Values from experiment

CuMg0.5Mn1.5O4 (spinel, treated at 900 C in O2, cooled very slowly) | measured | Curie-Weiss temperature 60 K
Ho2NiB10 (Pbam) | measured | Curie-Weiss temperature -7 K
SmFe4P12 (filled skutterudite, modified Curie-Weiss fit with constant van Vleck term) | measured | Curie-Weiss temperature 0.1 K
Nd (α, fit over 145-300 K) | measured | Curie-Weiss temperature -16 K